Laboratory data

compound, source, linear thermal expansion coefficient [10⁻⁶/K]
"Y2(MoO4)3 (orthorhombic, along c, 298 to 1073 K)", experimental, -10.04
"ZrO2 (monoclinic, along a, 300 to 537 K)", experimental, 8.4
CeB6 (298 to 773 K), experimental, 6.31
"BaZr4P6O24 (overall, not along one axis)", experimental, 3.37
"ZnAl2O4 (Fd-3m, gahnite, 313 K)", experimental, 5.95
"La0.99Ca0.01Nb0.99Al0.01O4 (C2/c, monoclinic fergusonite-type, average below the monoclinic-tetragonal transition; slightly oxygen-deficient (O4-delta))", experimental, 15.1
"VC0.88 (Fm-3m, B1, mean coefficient)", experimental, 8.2
"TiB2 (along a, 573 to 1573 K)", experimental, 7.3